Measured properties

RbAlP2O7 (NaFeP2O7 (I) type) was studied experimentally, and its monoclinic angle β equals 105.97 °.
As measured, Ca3GeO5 (3M) is found to have a monoclinic angle β of 116.43 °.